Silicon diselenide (SiSe2) is a semiconductor with an energy gap of approximately 2.4 eV. InMo6Se8 is a metallic conductor, and has no energy gap.